In the laboratory, PtCo (film, tetragonal, sputtered, annealed at 600 C) shows a Curie temperature of 400 °C. According to lab measurements, Mn0.736Fe2.264O4 (spinel) has a Curie temperature of 350 °C. In the laboratory, Li0.5Fe1.5GaO4 (quenched from 900 °C) shows a Curie temperature of 285 °C. In the laboratory, Co0.087Pd0.913 (annealed) shows a Curie temperature of 28 °C.